Experiments find that Ag2SnSe3 (photoelectric gap, photoconductivity, 77 K) has a band gap of 0.84 eV.

Experiments find that BN (h-BN) has a band gap of 6.1 eV.

Experiment gives CdGa2Se4 (I-4, direct, no indirect transitions seen, optical absorption) a band gap of 2.25 eV.

Experiment gives AlN (average over anisotropy, 300 K) a band gap of 6.2 eV.

Experiment gives Hg0.77Cd0.23Te (infrared photoconductivity, 4.2 K) a band gap of 0.12 eV.

Experiments find that ZnS (β, cubic, direct) has a band gap of 3.6 eV.

Experiment gives Si (Fd-3m, diamond, near 0 K, approximate, 0 K) a band gap of 1.17 eV.

Experiments find that GaN (P63mc, wurtzite, direct, 0 K) has a band gap of 3.5 eV.

Experiment gives CuCl (4.2 K) a band gap of 3.43 eV.

Experiments find that ZnIn2S4 (spinel, photoluminescence and resonant Raman, 80 K) has a band gap of 2.4 eV.

Experiment gives In0.45Ga0.55P (on GaAs substrate) a band gap of 1.93 eV.

Experiment gives Si (amorphous, film, solar cell material) a band gap of 1.7 eV.

Experiment gives Cd0.9Zn0.1Te (grown from zone-refined precursors, 300 K) a band gap of 1.58 eV.

Experiment gives Al2O3 (film, ion-beam sputtered) a band gap of 6.5 eV.

Experiment gives LiNbO3 (film, polycrystalline film sputtered on Si) a band gap of 4.2 eV.

Experiments find that GaP (indirect, 77 K) has a band gap of 2.36 eV.

Experiment gives BiOF (P4/nmm, matlockite structure, tetragonal) a band gap of 3.4 eV.

Experiments find that AgTlSe2 has a band gap of 0.72 eV.

Experiments find that MoSe2 (valence edge to conduction band minimum, photoexcited surface, excite-probe photoemission) has a band gap of 1.1 eV.

Experiment gives SnSe (approximate) a band gap of 0.9 eV.

Experiments find that ZnSe has a band gap of 2.63 eV.

Experiment gives BiOCl (P4/nmm, PbFCl type, indirect, approximate) a band gap of 3.2 eV.

Experiments find that PbTe (Fm-3m, rock salt, 298 K) has a band gap of 0.31 eV.

Experiment gives WO3 (approximate) a band gap of 2.7 eV.